Laboratory data

formula, source, ordered moment [μB]
"Yb2O3 (Ia-3, site I, for Yb, 1.25 K)", measured, 1.05
"UAs (+--+ antiferromagnetic structure, for U, 4.2 K)", measured, 2.2
"Mn0.90Pt1.10 (P4/mmm, CuAuI type, for Mn, 298 K)", measured, 4.2
"PrFe2Ge2 (for Pr, along c, 4.2 K)", measured, 2.75
"AmFe2 (Fd-3m, C15 cubic Laves, antiparallel to total magnetization, for Am)", measured, 0.4
"NdTiO3 (Pnma, perovskite, for Nd, 4 K)", measured, 0.82
"Fe3Al (Fe II site, average, for Fe)", measured, 1.46
"NiMnSb (F-43m, half-Heusler, spin moment only, for Mn)", measured, 3.85
NiO (for Ni), measured, 1.81
"Fe3O4 (powder, B (octahedral) site, room temperature uncertain, for Fe, 298 K)", measured, 3.7
"Pu2O3 (P-3m1, β, hexagonal La2O3 type, for Pu)", measured, 0.85
"NdCr2Si2C (P4/mmm, polycrystal, CeMg2Si2 type, refined with moments on Nd only, for Nd, along c)", measured, 3.32